Values from experiment

Q: What second-harmonic coefficient has been measured for BaB2O4 (at 1319 nm, β, d22, absolute value)?
A: 1.89 pm/V.

Task: give the experimental result for RbTiOPO4 (d33).
Answer: second-harmonic coefficient 17.3 pm/V

Task: give the experimental result for GaAs (F-43m, zincblende, d14, derived from absolute Raman efficiencies, not direct SHG).
Answer: second-harmonic coefficient 140 pm/V

Task: give the experimental result for ZnGeP2 (chalcopyrite, d36).
Answer: second-harmonic coefficient 75 pm/V

Task: give the experimental result for LiNbO3 (at 1064.2 nm, d31, doped with 5 mol% MgO).
Answer: second-harmonic coefficient -4.69 pm/V

Task: give the experimental result for LiIO3 (P63, d32 = d24).
Answer: second-harmonic coefficient 4.4 pm/V

Q: What second-harmonic coefficient has been measured for KH2PO4?
A: 0.37 pm/V.

Task: give the experimental result for KH2AsO4 (at 1060 nm, d36).
Answer: second-harmonic coefficient 0.43 pm/V